{"formula": "In0.15Ga0.85As (light-hole band edge, strained to GaAs, opposite sign to heavy-hole offset, with GaAs)", "source": "lab-measured", "size of the valence band offset [meV]": 18}
{"formula": "In0.53Ga0.47As (lattice-matched, type I, approximate, with InP)", "source": "lab-measured", "size of the valence band offset [meV]": 350}
{"formula": "Al0.15In0.85P (film, heavy hole, strained superlattice, with InP)", "source": "lab-measured", "size of the valence band offset [meV]": 49}